Measured properties

Experiments find that (NH4)2SO4 (small AC field, along b, 298 K) has a static permittivity of 9.3.
Experiments find that Ba1.2La4Ti4.2O15.6 (ceramic, microwave frequency) has a static permittivity of 44.9.
Experiment gives SiO2 (quartz, clamped, above piezoelectric resonances, along b) a static permittivity of 4.435.
Experiment gives C (Fd-3m, diamond, natural diamond) a static permittivity of 5.5.
Experiment gives TiO2 (P42/mnm, film, rutile, approximate, oriented ALD film on RuO2) a static permittivity of 155.
Experiment gives BaV2O6 (ceramic, microwave, sintered at 550 C for 1 h) a static permittivity of 11.2.
Experiment gives La5AlTi3O15 (ceramic, at 3.4 GHz) a static permittivity of 28.09.
Experiments find that Na0.65Ca0.35Al1.35Si2.65O8 (plagioclase (andesine), radio frequency) has a static permittivity of 6.2.
Experiments find that Ba2NaNb5O15 (point group mm2, along c) has a static permittivity of 32.
Experiments find that Si (rounded to two digits, 298 K) has a static permittivity of 12.
Experiment gives (La0.6667TiO3)0.6(LaAlO3)0.4 (ceramic, perovskite, at microwave frequency) a static permittivity of 40.
Experiment gives Na2CO3(H2O)10 (powder, at 63 MHz, powder value converted to compact solid, 291 K) a static permittivity of 5.33.